LuCoSn (TiNiSi type) by measurement -> unit cell a = 7.018 Å, b = 4.462 Å, c = 7.424 Å
NaCdIn2(PO4)3 (monoclinic) by measurement -> unit cell c = 6.571 Å
Cl (Cl type, oC8, below -102 C) by measurement -> unit cell a = 6.24 Å, b = 4.48 Å, c = 8.26 Å
Al3(OH)3(PO4)2(H2O)5 (wavellite) by measurement -> unit cell a = 9.621 Å, b = 17.363 Å, c = 6.994 Å
CsInSnSe4 (orthorhombic) by measurement -> unit cell a = 18.711 Å
Li (Fm-3m, ccp, 78 K) by measurement -> unit cell a = 4.388 Å
MnAs (P63/mmc, NiAs type) by measurement -> unit cell a = 3.71 Å, c = 5.69 Å
HoH3 (hexagonal (hcp metal sublattice)) by measurement -> unit cell a = 3.64 Å
Ca4Dy6(SiO4)6(OH)2 (P63/m, apatite) by measurement -> unit cell a = 9.4 Å, c = 6.83 Å
Pu2O3 (β, hexagonal) by measurement -> unit cell a = 3.838 Å, c = 5.918 Å
SrWO4 (tetragonal) by measurement -> unit cell a = 5.411 Å, c = 11.924 Å
FeTaO4 (P42/mnm, C4 (rutile) type) by measurement -> unit cell a = 4.68 Å, c = 3.05 Å